compound, source, unit cell
Er, experimental, "a = 3.559 Å, c = 5.592 Å"
K2SeO4 (H1_6 type), experimental, "a = 6.02 Å, b = 10.4 Å, c = 7.6 Å"